Values from experiment

- Ti (1273 K): density (experimental) 4.3 g/cm³
- As4S4 (realgar, monoclinic): density (experimental) 3.5 g/cm³
- NH4H2PO4 (tetragonal, point group -42m): density (experimental) 1.798 g/cm³
- Zn (from specific gravity, average value): density (experimental) 7.14 g/cm³
- Tl2SnSe3 (tetragonal, calculated from lattice parameters): density (experimental) 7.23 g/cm³
- Tc (293 K): density (experimental) 11.28 g/cm³
- CaCO3 (aragonite, specific gravity of mineral): density (experimental) 2.9 g/cm³
- UO2(NH2O)2(H2O)4 (P-1): density (experimental) 3.21 g/cm³
- Tl6Ge2Te6 (triclinic, calculated from X-ray cell): density (experimental) 7.68 g/cm³
- In2O3: density (experimental) 7.2 g/cm³
- Y3Ga5O12 (Ia-3d, garnet): density (experimental) 5.79 g/cm³
- KAl2(AlSi3O10)(OH)2 (muscovite 2M, 300 K): density (experimental) 2.834 g/cm³
- La (at STP): density (experimental) 6.145 g/cm³
- Rb4Pb(PSe4)2 (orthorhombic): density (experimental) 4.39 g/cm³
- Ni2Si (θ, hexagonal): density (experimental) 7.88 g/cm³
- CaAl2Si2O8 (anorthite, 293 K): density (experimental) 2.77 g/cm³